- Si (approximate value): vacancy migration energy (lab-measured) 0.3 eV
- NaI (for Na): vacancy migration energy (lab-measured) 0.57 eV
- Pu (compared with fcc (delta) Pu): vacancy migration energy (lab-measured) 0.68 eV